{"formula": "NaMgF3 (perovskite (orthorhombic), isotropic average, 298 K)", "source": "experimental", "shear modulus [GPa]": 46.7}
{"formula": "U (Cmcm, polycrystal, α)", "source": "experimental", "shear modulus [GPa]": 86.1}
{"formula": "Fe (300 K)", "source": "experimental", "shear modulus [GPa]": 81.2}
{"formula": "Cu (polycrystal, approximate value)", "source": "experimental", "shear modulus [GPa]": 48}
{"formula": "Sr (isotropic aggregate, extrapolated to 0 K, averaged literature data, 0 K)", "source": "experimental", "shear modulus [GPa]": 7.85}
{"formula": "Al2SiO5 (kyanite, 298 K)", "source": "experimental", "shear modulus [GPa]": 96.6}
{"formula": "GaN (hexagonal, Voigt average of measured single-crystal stiffnesses)", "source": "experimental", "shear modulus [GPa]": 121}
{"formula": "Al (Voigt average from single-crystal elastic constants)", "source": "experimental", "shear modulus [GPa]": 26.5}
{"formula": "Al2O3 (ceramic, 99.9% alumina, ivory grade)", "source": "experimental", "shear modulus [GPa]": 159}
{"formula": "Cr (polycrystal, 298 K)", "source": "experimental", "shear modulus [GPa]": 115}
{"formula": "Cr (quasi-isotropic, 298 K)", "source": "experimental", "shear modulus [GPa]": 114.72}
{"formula": "W (polycrystal)", "source": "experimental", "shear modulus [GPa]": 152}
{"formula": "Mg2SiO4 (isotropic average, 1700 K)", "source": "experimental", "shear modulus [GPa]": 61.2}
{"formula": "Ge (isotropic aggregate from single-crystal elastic constants)", "source": "experimental", "shear modulus [GPa]": 54.5}
{"formula": "W (isotropic average from single-crystal elastic constants, 300 K)", "source": "experimental", "shear modulus [GPa]": 160.2}
{"formula": "La2Zr2O7 (Fd-3m, ceramic, pyrochlore, fully dense value, 298 K)", "source": "experimental", "shear modulus [GPa]": 94.2}